formula	isomer shift (measured) [mm/s]
Zn0.7Mg0.15Fe0.15Al2O4 (spinel, centre shift vs Fe, tetrahedral Fe2+, 13% component, for Fe, 298 K)	0.89